Laboratory data

B (mean over 0 to 100 C, 273 to 373 K) | experimental | heat capacity 11.4 J/(mol K)
Be (291 K) | experimental | heat capacity 15.1 J/(mol K)
LiI (298 K) | experimental | heat capacity 50 J/(mol K)
ZnS | experimental | heat capacity 45.8 J/(mol K)
Am (298.15 K) | experimental | heat capacity 25.9 J/(mol K)
Cu (273 to 373 K) | experimental | heat capacity 24 J/(mol K)
NaBO2 (298.15 K) | experimental | heat capacity 65.9 J/(mol K)
Ag (298.15 K) | experimental | heat capacity 25.74 J/(mol K)